Table 9. Bandgap of some solids
Material	$E_g$ (eV)
sodium tetratungstate	3.1
Tc3W2	0